Measured properties

K2SO4 (Pnma, arcanite (β)) | measured | density 2670 kg/m³
Mn3O4 (tetragonal, 293 K) | measured | density 4860 kg/m³
B4C (whisker) | measured | density 2520 kg/m³
KBrO3 (291 K) | measured | density 3270 kg/m³
CaSiO3 | measured | density 2900 kg/m³
Cu (polycrystal, commercially pure C1100) | measured | density 8890 kg/m³
CaCl2(H2O)6 (hexagonal, 277 K) | measured | density 1720 kg/m³
ZnSO4(H2O)7 (orthorhombic, 298 K) | measured | density 1960 kg/m³